Measured properties

[experimental] TbBaFe2O5: Néel temperature = 450 K
[experimental] Mn3Sn (hexagonal): Néel temperature = 430 K
[experimental] NdFeO3 (Pnma, Fe sublattice ordering, weak ferromagnetism from canting): Néel temperature = 690 K
[experimental] MnTiO3 (ilmenite): Néel temperature = 64 K
[experimental] CeMgZn2 (polycrystal, upper of two antiferromagnetic transitions): Néel temperature = 5.4 K
[experimental] NiCl2: Néel temperature = 52 K
[experimental] CuCrO2 (R-3m, order not fully three-dimensional): Néel temperature = 27 K
[experimental] PdF2 (cubic (fluorite-type)): Néel temperature = 190 K
[experimental] Mn3ZnN (polycrystal, antiperovskite, antiferromagnetic-paramagnetic transition): Néel temperature = 185 K
[experimental] CaFe2As2 (on cooling, simultaneous with structural transition): Néel temperature = 172 K
[experimental] FeF3 (weak ferromagnet): Néel temperature = 365 K
[experimental] Gd0.5Er0.5Cr0.5Mn0.5O3 (Cr sublattice ordering, canted antiferromagnet, 100 Oe): Néel temperature = 68 K
[experimental] NaCa2Ni2V3O12: Néel temperature = 8.9 K
[experimental] CeInCu2: Néel temperature = 1.6 K
[experimental] CaCu3Pt4O12 (quadruple perovskite, approximate): Néel temperature = 50 K
[experimental] Mn3O(SeO3)3 (lower of two successive antiferromagnetic transitions, approximate): Néel temperature = 4.5 K